Experimental results

formula	thermal conductivity (measured) [W/(m K)]
MgO (periclase, synthetic, 298 K)	46
Cu0.903Zn0.097 (polycrystal, 293 K)	188
Cu (500 K)	388
SiO2 (amorphous, 298 K)	1.36
Mg (at 0 or 20 °C)	172
C (monolayer, graphene, single-layer graphene supported on PMMA, in the basal plane)	365
LiYF4 (undoped, 298 K)	5.3
Pb (600 K)	31
BaTiO3 (bulk)	2.65
Bi2Te2.7Se0.3 (polycrystal, n-type, total, fine-grained, ball-milled and hot-pressed)	1.06
Ni (fcc, 99.94% purity, 573 K)	63.6
Cr (293 K)	87
ZrC (cubic)	41.8
K0.01Sn0.99Se (polycrystal, p-type, perpendicular to pressing direction, 773 K)	0.24
C (monolayer, graphene, exfoliated, supported on SiO2/Si, in the basal plane, 298 K)	600
MoS2 (film, CVD-grown vertical few-layer flakes, treated as suspended, in the basal plane, 298 K)	100
Sn (along c, 298 K)	51.8
Ba2Ti9O20 (ceramic)	2.1
CaCO3 (powder, precipitated filler grade)	2.34
CeFe4P12 (filled skutterudite, 298 K)	14
Gd (hexagonal)	10.6
Ce (polycrystal, 573.2 K)	16
Pd (273 K)	75.6
Be (373 K)	191